compound, source, unit cell
CaSO4 (anhydrite), experimental, "a = 6.95 Å, b = 6.98 Å, c = 6.21 Å"
"CrBr3 (R-3, DO5)", experimental, "a = 6.29 Å, c = 18.3 Å"
Sr5Nb4O15 (powder), experimental, "a = 5.658 Å, c = 11.454 Å"
NaZnF3 (GdFeO3 type), experimental, "a = 5.4 Å, b = 5.569 Å, c = 7.756 Å"
"K2NaSb3O9 (Pn-3, cubic KSbO3 type)", experimental, a = 9.515 Å
"SrMnF6 (R-3m, powder, BaGeF6 type)", experimental, "a = 7.02 Å, c = 6.78 Å"
"CsVF4 (tetragonal, 298 K)", experimental, c = 6.58 Å
"Ba0.95Ca0.05Ti0.95Zr0.02Sn0.03O3 (P4mm, tetragonal perovskite, coexists with orthorhombic phase, 298 K)", experimental, "a = 4.007 Å, c = 4.038 Å"
SrSO3 (orthorhombic), experimental, "a = 5.27 Å, b = 12.157 Å, c = 4.424 Å"
InSe (rhombohedral), experimental, c = 25 Å
"AlSb (zincblende, 298 K)", experimental, a = 6.136 Å
Hg(CN)2 (I-42d), experimental, "a = 9.693 Å, c = 8.896 Å"
CsHgBr3 (E2_1 (perovskite type)), experimental, a = 5.78 Å
"CsCl (Pm-3m, powder, CsCl type, from d-spacing of (100))", experimental, a = 4.12 Å
CaFe4O7, experimental, "a = 10.41 Å, b = 6.01 Å, c = 31.65 Å"
"Zr (P63/mmc, hcp, 298 K)", experimental, "a = 3.22 Å, c = 5.12 Å"
Na2Mg6Si8O22F2 (NaMg-fluorrichterite (amphibole)), experimental, "a = 9.67 Å, b = 17.92 Å, c = 5.27 Å"
"SnMo6Se8 (R-3, rhombohedral, hexagonal axes)", experimental, "a = 9.56 Å, c = 11.83 Å"
"Co2NbSn (Fm-3m, powder, AlCu2Mn type)", experimental, a = 6.146 Å
"LaCo0.5Ti0.5O3 (powder, orthorhombic perovskite, 295 K)", experimental, "a = 5.546 Å, b = 5.534 Å, c = 7.829 Å"
K (bcc), experimental, a = 5.333 Å
"(NH4)2Mn(SO4)2(H2O)6 (Tutton salt, monoclinic)", experimental, c = 6.211 Å
"Mg2SiO4 (olivine, Pbnm setting, 298 K)", experimental, "a = 4.758 Å, b = 10.214 Å, c = 5.984 Å"
"Ni3Ta (polycrystal, monoclinic, phase within multiphase Ni-Al-Ta alloy, dissolves about 2-3 at.% Al)", experimental, b = 4.494 Å
"Mg2Al4Si5O18 (cordierite, orthorhombic)", experimental, "a = 9.72 Å, b = 17.06 Å, c = 9.34 Å"
"RbCsCdMn(BeF4)3 (P213, langbeinite type)", experimental, a = 10.38 Å
"BeF2 (trigonal, α-quartz type)", experimental, "a = 4.739 Å, c = 5.179 Å"
Sr3(FeF6)2 (tetragonal), experimental, "a = 14.31 Å, c = 7.28 Å"
"CaAl3(PO4)2(OH)5(H2O) (crandallite, synthetic)", experimental, "a = 6.989 Å, c = 16.159 Å"
Ba(Zn0.5W0.5)O3 ((NH4)3FeF6 type), experimental, a = 8.116 Å
YSi2 (β), experimental, a = 4.04 Å
Sc2Si2O7 (thortveitite), experimental, "a = 6.508 Å, b = 8.506 Å, c = 4.677 Å"